Measured properties

| formula | unit cell, lab-measured |
|---|---|
| SiO2 (silica-ferrierite (FER), porosil framework, may contain organic template) | a = 18.6 Å, b = 13.9 Å, c = 7.2 Å |
| Cs2NiF6 (cubic) | a = 8.92 Å |
| Eu2PBr (R-3m, anti-NaFeO2 type) | a = 4.385 Å, c = 21.9 Å |
| La0.667Ca0.333MnO3 (film, pseudocubic, 400 A epitaxial layer on SrTiO3 (001), under DyBa2Cu3O7, 298 K) | c = 3.84 Å |
| La2CaB10O19 | b = 6.577 Å |
| La1.9Sr1.1Cu2O5.97 (Sr3Ti2O7 type, tetragonal, quenched in air) | a = 3.863 Å, c = 19.963 Å |
| Ba(Cd0.5U0.5)O3 (orthorhombic) | a = 6.13 Å, b = 8.64 Å, c = 6.07 Å |
| UAlFe (P-62m, Fe2P type) | c = 3.992 Å |
| PtHg2 (tetragonal) | a = 4.68 Å, c = 2.91 Å |
| Yb3C (Fm-3m, NaCl type) | a = 4.993 Å |
| AgIO3 (orthorhombic) | a = 7.24 Å, b = 5.77 Å, c = 15.13 Å |
| UIr3 (Pm-3m, Cu3Au type) | a = 4.023 Å |
| Li3FeN2 (fluorite-derived) | a = 4.872 Å, b = 9.641 Å, c = 4.792 Å |
| Nb0.85Ir0.15 (as melted) | a = 3.262 Å |
| Ni (cubic) | a = 3.525 Å |
| Co (Fm-3m, fcc, at the hcp-fcc transition, 690 K) | a = 3.56 Å |
| Sc4Ti3O12 (rhombohedrally distorted fluorite) | a = 9.094 Å, c = 17.07 Å |
| Al70Ni16.5Co13.5 (decagonal quasicrystal, type I superstructure, period along tenfold axis, rounded, along c) | c = 8 Å |
| Cs11O3Rb7 (183 K) | a = 32.281 Å, b = 21.877 Å, c = 9.025 Å |
| CsCB11H12 (R3, powder, γ, 156 K) | a = 20.782 Å, c = 13.094 Å |
| CsInSnSe4 (orthorhombic) | b = 7.898 Å |
| In0.21Co4Sb12 (filled skutterudite, 200 K) | a = 9.051 Å |
| Ba2SiO4 (beta-K2SO4 type) | a = 5.76 Å, b = 10.17 Å, c = 7.56 Å |
| K2Mn3(VO4)2CO3 (P63/m) | a = 5.201 Å, c = 22.406 Å |
| (Cs5KCl)2Cs5(Ga15Ge9Se48) | a = 14.331 Å, c = 27.797 Å |
| Ba(La0.5Ta0.5)O3 (perovskite) | a = 8.611 Å, b = 8.639 Å, c = 8.764 Å |
| LiNa5(PO4)2 (olympite) | a = 10.143 Å, b = 14.819 Å, c = 10.154 Å |
| FeCr2O4 (xieite) | a = 9.462 Å, b = 9.562 Å, c = 2.916 Å |
| Fe3C (cementite, orthorhombic) | a = 4.524 Å, b = 5.088 Å, c = 6.741 Å |
| CsInSn2S6 (trigonal) | a = 3.69 Å, c = 25.91 Å |
| LiTl (powder, β-brass type) | a = 3.433 Å |
| SiP2O7 (BI, hexagonal) | a = 8.18 Å, c = 11.85 Å |